| Material | E_g (eV) |
|---|---|
| ZnIn2Se4 | 1.82 |
| InS | 1.9 |